Reported measurements

By experiment, one obtains for Si (amorphous, film, amorphous silicon, trap-limited in tail states, 290 K) an electron mobility of 0.08 cm²/(V s).
Measurements on ZnO (film, 1.1e+18 carriers per cm³, n-type, N-doped (0.5% NH3 flow), annealed in O2 at 700 C, Hall) yield an electron mobility of 18 cm²/(V s).